Laboratory data

Experiment gives Pb(Ti0.48Zr0.52)O3 (ceramic, perovskite, tetragonal) a ferroelectric Curie temperature of 386 °C.

Experiments find that Ba0.78Pb0.22TiO3 (ceramic) has a ferroelectric Curie temperature of 215 °C.

Experiments find that BaAl1.4Li0.6O2.8F1.2 has a ferroelectric Curie temperature of 150 °C.

Experiment gives Na0.5K0.5NbO3 (ceramic, hot-pressed, ~99% dense) a ferroelectric Curie temperature of 420 °C.

Experiments find that SbSI (approximate) has a ferroelectric Curie temperature of 20 °C.

Experiment gives Bi3TiNbO9 (Aurivillius (m = 2)) a ferroelectric Curie temperature of 914 °C.

Experiments find that Sr0.75Ba0.25Nb2O6 (tungsten bronze) has a ferroelectric Curie temperature of 60 °C.

Experiment gives BaBi4Ti4O15 (Bi4Ti3O12-related layered perovskite) a ferroelectric Curie temperature of 395 °C.

Experiment gives LaBi3Ti3O12 (layer-structure oxide, ferroelectricity marked uncertain) a ferroelectric Curie temperature of 315 °C.

Experiment gives K0.4536Na0.4536Li0.0528Ag0.04Nb0.96Sb0.04O3 (ceramic, perovskite) a ferroelectric Curie temperature of 370 °C.

Experiment gives K0.5Na0.5NbO3 (ceramic, 1 mol% Eu added, transition to cubic) a ferroelectric Curie temperature of 355 °C.

Experiments find that K2LaNb5O15 (tungsten bronze type) has a ferroelectric Curie temperature of -120 °C.

Experiment gives BaTiO3 (perovskite, cubic-tetragonal transition, approximate) a ferroelectric Curie temperature of 128 °C.

Experiments find that PbNb2O6 (orthorhombic tungsten bronze, approximate) has a ferroelectric Curie temperature of 570 °C.

Experiment gives BaTiO3 (ceramic, doped, approximate value) a ferroelectric Curie temperature of 120 °C.

Experiments find that K0.474Na0.474Li0.052Nb0.948Sb0.052O3 (ceramic) has a ferroelectric Curie temperature of 386 °C.